Researchers measured Li3Bi (cubic) and found that its density is 4.98 g/cm³.
Researchers measured BeAl2O4 (chrysoberyl, alexandrite variety) and found that its density is 3.72 g/cm³.